## SbCl3 (rhombic)
Measured results
heat of fusion: 12.68 kJ/mol

## Au (Fm-3m, fcc)
Measured results
heat of fusion: 12.7 kJ/mol

## Al2O3 (R-3c, α (corundum))
Measured results
heat of fusion: 108.86 kJ/mol

## AgCl
Measured results
heat of fusion: 12.89 kJ/mol

## Cs (bcc)
Measured results
heat of fusion: 2.087 kJ/mol

## NbO2
Measured results
heat of fusion: 92.05 kJ/mol

## BeO
Measured results
heat of fusion: 85.4 kJ/mol

## SiO2 (quartz)
Measured results
heat of fusion: 9.4 kJ/mol